Measured properties

| formula | melting point [K], measured |
|---|---|
| InSe (hexagonal) | 888 |
| LaPO4 (monazite) | 2340 |
| W (marked uncertain) | 3680 |
| LiB3O5 (Pna21) | 1110 |
| Cd (P63/mmc, A3) | 594 |
| Mg2SiO4 (Pnma, forsterite) | 2160 |
| Re | 3430 |
| SeCl4 (sublimes at 469 K) | 578 |